In the laboratory, Mo0.3Ti0.7 (β, chemical interdiffusion, for Mo, 1483 to 1873 K) shows an activation energy of diffusion of 263.8 kJ/mol.
According to lab measurements, Ni (chemical diffusion, 0-9 at% Mo, for Mo, 1273 to 1573 K) has an activation energy of diffusion of 269.6 kJ/mol.
According to lab measurements, MoSi2 (I4/mmm, C11b, for Si, along c) has an activation energy of diffusion of 225 kJ/mol.
According to lab measurements, Cu (for H) has an activation energy of diffusion of 42 kJ/mol.